Researchers measured Nb2O5 (M, along perpendicular to needle axis) and found that its static permittivity is 75.
When Hg0.8Cd0.2Te (77 K) is measured, the static permittivity is 18.
When Be3Al2Si6O18 (beryl, at 7 kHz, in the basal plane, 297 K) is measured, the static permittivity is 6.9.
When CaF2 is measured, the static permittivity is 6.5.
Researchers measured BaTiO3 (ceramic, at 20 kHz, dense nanostructured ceramic, 99.5 nm grains, approximate, 298 K) and found that its static permittivity is 1750.
When BaTiO3 (film, at 1 GHz, approximate, epitaxial (100) composition-spread film on LaAlO3) is measured, the static permittivity is 400.
Researchers measured BaTiO3 (parallel to polar axis, along c, 300 K) and found that its static permittivity is 160.
When Al2O3 (amorphous, film, at 1 MHz, grown at 150 C, less dense than sapphire, 298 K) is measured, the static permittivity is 7.1.